Ga0.6In0.4As (Eg = 0.9 eV) is a semiconductor.

UIrGa is a metallic conductor, and has no forbidden gap.